Measured properties

- Al2O3 (R-3c, polycrystal, α-corundum structure, bulk density 3.974 g/cm3): transverse speed of sound (measured) 6.38 km/s
- Li (quasi-isotropic, 298 K): transverse speed of sound (measured) 2.509 km/s
- Cr (isotropic): transverse speed of sound (measured) 4.03 km/s
- MgSiO3 (perovskite, VRH aggregate from single-crystal moduli, 298 K): transverse speed of sound (measured) 6.69 km/s
- ZnSe (low temperature, along [100]): transverse speed of sound (measured) 2.67 km/s
- AlAs (F-43m, zincblende, TA2 mode, along [110]): transverse speed of sound (measured) 3.92 km/s
- SiO2 (β-quartz, Hill average from single-crystal constants, 1000 K): transverse speed of sound (measured) 4.015 km/s
- TeO2 (paratellurite, along [-110]): transverse speed of sound (measured) 0.616 km/s
- V (along [100], 293 K): transverse speed of sound (measured) 2.66 km/s
- TiO2 (P42/mnm, polycrystal, rutile): transverse speed of sound (measured) 5.15 km/s
- Na0.44Ca0.56Al1.56Si2.44O8 (plagioclase, displacement along [001], along [010]): transverse speed of sound (measured) 2.8 km/s
- ZnS (F-43m, zincblende, along [100]): transverse speed of sound (measured) 3.3 km/s
- KCoF3 (Pm-3m, perovskite, Hill average of measured single-crystal constants, 298 K): transverse speed of sound (measured) 3.105 km/s
- TiO2 (P42/mnm, polycrystal, rutile): transverse speed of sound (measured) 5.14 km/s
- Er0.9Pr0.1Ba2Cu3O6.9 (ceramic, 123, corrected for porosity, at 10 MHz, 80 K): transverse speed of sound (measured) 2.79 km/s
- HgI2 (tetragonal, Hill average from single-crystal constants, 293 K): transverse speed of sound (measured) 0.959 km/s